Laboratory data

composition	activation energy of diffusion (measured) [eV]
SiO2 (amorphous, film, PECVD oxide, Cu ions, field 1.0 MV/cm, for Cu)	1.1